formula	magnetic order (lab-measured)
FePt3 (atomically disordered)	ferromagnetic
EuO (doped with excess Eu)	ferromagnetic